Experimental results

- ZnSe0.93S0.07: zone-centre LO phonon (measured) 30 meV
- AgBr (4.2 K): zone-centre LO phonon (measured) 17 meV
- InSb: zone-centre LO phonon (measured) 25 meV
- CdTe (80 K): zone-centre LO phonon (measured) 21.2 meV
- GaAs (300 K): zone-centre LO phonon (measured) 35 meV
- InP (6 K): zone-centre LO phonon (measured) 43 meV
- GaP: zone-centre LO phonon (measured) 50.2 meV
- BP (F-43m, zincblende, 300 K): zone-centre LO phonon (measured) 103.4 meV